{"formula": "RbC8 (conductivity, in the basal plane, 298 K)", "source": "experimental", "resistivity [μΩ cm]": 11}
{"formula": "Cs (residual resistivity subtracted, 200 K)", "source": "experimental", "resistivity [μΩ cm]": 12.22}
{"formula": "Ho (P63/mmc, hcp, along c, 300 K)", "source": "experimental", "resistivity [μΩ cm]": 54}
{"formula": "NbC (293 K)", "source": "experimental", "resistivity [μΩ cm]": 34}